How wide is the band gap in Ag2MnSnS4? It's around 2.0 eV.

For ZnMn2O4, the band gap is about 1.7 eV.